Experimental results

[measured] Pt(NH3)2Cl4 (isomer with NH3 trans to Cl, least principal value): refractive index = 1.842
[measured] Ca(OH)2 (at 589 nm, along c): refractive index = 1.545
[measured] SiO2 (at 4300 nm, quartz, in the basal plane): refractive index = 1.46
[measured] Na4Ca4Si6O18 (at 589 nm, combeite, along c): refractive index = 1.598
[measured] Ca4Al6SO16 (cubic): refractive index = 1.568
[measured] (NH4)4Ce(SO4)4(H2O)2 (at 589 nm, least principal value): refractive index = 1.57
[measured] MgF2: refractive index = 1.391
[measured] Ca2Mg5Si8O22(OH)2 (at 589 nm, tremolite, natural asbestos fibres, slightly impure, greatest principal value): refractive index = 1.63